| formula | diffusion prefactor D0 [cm²/s], lab-measured |
|---|---|
| Ge (Fd-3m, diamond cubic, lattice self-diffusion, for Ge) | 7.8 |
| KCl (for Cl) | 10 |
| CaMgSi2O6 (diopside, for Sr, along c) | 1200 |
| Ag0.4718Mg0.5282 (polycrystal, for Ag, 773 to 973 K) | 0.33 |